| formula | thermal conductivity [W/(m K)], experimental |
|---|---|
| Cu (Fm-3m, fcc, mean over 0-100 C, 273 to 373 K) | 397 |
| W (293 K) | 167 |
| Mn1.3Mo6S8 (Chevrel phase, total, 970 K) | 3 |
| Gd3Ga5O12 (Nd,Cr-codoped) | 7.1 |
| TiN (1073 K) | 27 |
| AgCl (300 K) | 1.1 |
| U (298 K) | 25 |
| Er2Zr2O7 (Fm-3m, ceramic, fluorite, corrected for 2-5% porosity, 293 K) | 1.4 |
| Cu (673 K) | 379 |
| Th (1200 K) | 59 |
| SiC (polycrystal, CVD material, 1366 K) | 17 |
| Zr (hexagonal) | 23 |
| V (1200 K) | 41 |
| ZnO (P63mc, wurtzite, liquid route synthesis, 1000 K) | 7 |
| Al (Fm-3m, fcc, 298 K) | 247 |
| U (α, 600 K) | 34 |
| Ru (in the basal plane, 100 K) | 140 |
| ZnS (polycrystal, multispectral grade, vapor deposited, 773 K) | 10 |
| BeO (substrate material, 298 K) | 280 |
| SiO2 (amorphous, film, PE-CVD film, 300 K) | 1.4 |
| Pb (293 K) | 35 |
| Mo (near room temperature) | 138 |
| Si3N4 (ceramic, high-conductivity sintered grade, contains sintering additives) | 140 |
| Al2O3 (ceramic, nominally 99.5% pure, 373 K) | 27 |